Experiments find that Au0.684Pd0.316 (80 wt% Au, 300 K) has a resistivity of 12.99 μΩ cm. Experiment gives Mg (P63/mmc, hcp, in the basal plane) a resistivity of 4.53 μΩ cm. Experiment gives Pb (pressed, 288 K) a resistivity of 20 μΩ cm. Experiment gives Fe0.333Co0.667 (303 K) a resistivity of 5.84 μΩ cm. Experiment gives Th (Fm-3m, fcc) a resistivity of 15 μΩ cm. Experiment gives W (bulk metal standard value, 293 K) a resistivity of 5.39 μΩ cm. Experiments find that Hf (polycrystal, arc-melted crystal bar, 77 K) has a resistivity of 9.42 μΩ cm. Experiment gives Os (printed as conductivity, 273 K) a resistivity of 9.09 μΩ cm. Experiments find that VC (298 K) has a resistivity of 78 μΩ cm. Experiments find that Fe0.513Co0.487 (50 wt% Co permendur) has a resistivity of 7 μΩ cm. Experiments find that Fe (300 K) has a resistivity of 11.16 μΩ cm. Experiments find that Pt (film, lowest reported thin-film value, 295 K) has a resistivity of 10.2 μΩ cm.